Measured properties

Q: What Curie temperature has been measured for Tb (ferromagnetic to antiferromagnetic transition)?
A: 222 K.